## Yb (polycrystal, 99.9% purity sample)
Experimental results
density: 7 g/cm³

## ThB4 (tetragonal, theoretical density)
Experimental results
density: 8.4 g/cm³

## CaBe2Ge2 (P4/nmm, CaBe2Ge2 type)
Experimental results
density: 4.2 g/cm³

## Bi (approximate mean of several sources)
Experimental results
density: 9.8 g/cm³

## Te (hexagonal, 293 K)
Experimental results
density: 6.2 g/cm³

## Yb (Fm-3m, fcc, 293 K)
Experimental results
density: 7 g/cm³

## MgB4O5(OH)4(H2O)7 (P-1, hungchaoite, X-ray density)
Experimental results
density: 1.7 g/cm³

## KMg2Al2Ti(PO4)4(OH)3(H2O)15 (mantienneite, orthorhombic, calculated from X-ray cell)
Experimental results
density: 2.2 g/cm³

## Cu2Te (P6/mmm, hexagonal, calculated (X-ray) density)
Experimental results
density: 7.4 g/cm³

## Pb5(AsO4)3Cl (P63/m, mimetite, measured specific gravity)
Experimental results
density: 7.3 g/cm³

## Bi(NO3)3(H2O)5 (P-1, triclinic)
Experimental results
density: 2.8 g/cm³

## Al2PO4(OH)3 (augelite, specific gravity)
Experimental results
density: 2.7 g/cm³